Consider Cs6Sn2Se4(PSe5)2, which has an energy gap of 2.09 eV. Another example is UFe4P12, with an energy gap of 0.05 eV. CaPt3P is metallic, so its energy gap is 0 eV. E_g(aluminum monophosphide (AlP)) = 2.45 eV.